Values from experiment

Experiments find that UO3 (amorphous, gummite, 298 K) has a formation enthalpy of -288.7 kcal/mol.
Experiment gives NH4HS (298 K) a formation enthalpy of -38.1 kcal/mol.